Laboratory data

composition	breakdown field (experimental) [MV/cm]
SiO2 (amorphous, film, thermal oxide, approximate)	14
SiC (6H, at doping of 1e17 cm-3, 298 K)	3.2
HfO2 (film, reactively sputtered, 35 nm thick, Al electrode, annealed 800 C O2)	5.4
BaTiO3 (dc, 273 K)	0.04
SiO2 (amorphous, film, approximate, varies with process)	6
Ta2O5 (film, sputtered, 230 nm thick, annealed at 150 C)	1.54
Si3N4 (amorphous, approximate value)	10
SiO2 (amorphous, film)	9.6
Si (Fd-3m, cubic diamond, approximate, 298 K)	0.3
NaCl (dielectric breakdown, approximate)	1.6
Ta2O5 (film, anodic oxide film)	6
BeO (ceramic, 99% pure beryllia ceramic)	0.138
Al2O3	0.134
KAl2(AlSi3O10)(OH)2 (muscovite, 0.025 mm thick mica sheet)	1.6
PbZrO3 (polycrystal, dc, 0.016 cm thick, 293 K)	0.079
KCl (d.c., graphite anode and cathode, mean, 293 K)	0.93
InP (300 K)	0.5
NaBr (along [100], 300 K)	1
BeO (ceramic, ceramic of density 2.80 g/cm3)	0.15
Al2O3 (sapphire)	1.9
Si3N4 (amorphous, film, laser CVD film, hydrogenated, 5 at.% O, 4 at.% C)	2.5
Al2O3 (film, approximate, gate dielectric)	10
Si (critical avalanche field)	0.3
SiO2 (amorphous, film, deposited from SiH4 + O2 at 450 C, contains H)	8
Al2O3 (ceramic, corundum, AC, 99.5% alumina substrate)	0.087
BN (bulk material)	0.32
SiC (4H, along c)	2.5
TiO2 (film, film with permittivity 95)	3
Al2O3 (ceramic)	0.118
Sc2O3 (film, at 5 mA/cm2, low-temperature MBE film on n-GaN)	1.5
SiO	2
SiO2 (amorphous, film, mean, 20 nm plasma-grown oxide on c-Si, as-grown)	3.9